Values from experiment

compound & method & density [g/cm³] \\
\hline
Na2Ca(AlSi2O6)4(H2O)16 (faujasite) & experiment & 1.92 \\
LiAlSi3O8 & experiment & 2.41 \\
Li2BaGeS4 (tetragonal) & experiment & 3.303 \\
Ge & experiment & 5.308 \\
SrTe (cubic) & experiment & 4.83 \\
Al2O3 & experiment & 3.93 \\
NiSi (Pnma, B31 (MnP type)) & experiment & 5.86 \\
LiCa2Mn2Si5O14(OH) (lithiomarsturite, calculated from X-ray cell) & experiment & 3.27 \\
TiB2 (polycrystal, purity > 98%, 773 K) & experiment & 4.45 \\
V (commercial arc-cast, annealed, 298 K) & experiment & 6.089 \\
KSCN (293 to 298 K) & experiment & 1.89 \\
Ce4B2N5 (monoclinic, calculated from X-ray cell) & experiment & 7.03 \\